Bi₁₂O₁₅Cl₆ is a semiconductor whose band gap is 2.54 eV.

The band gap in BiTeI amounts to 0.38 eV.